{"formula": "Mn0.95Fe2.05O4 (along [111], 298 K)", "source": "experimental", "saturation magnetostriction [10⁻⁶]": 5}
{"formula": "Mn0.98Fe1.86O4 (along [100], 300 K)", "source": "experimental", "saturation magnetostriction [10⁻⁶]": -35}
{"formula": "Fe (along [111], 298 K)", "source": "experimental", "saturation magnetostriction [10⁻⁶]": -19}
{"formula": "Ni0.958W0.042 (12 wt% W, composition converted from weight percent)", "source": "experimental", "saturation magnetostriction [10⁻⁶]": -16}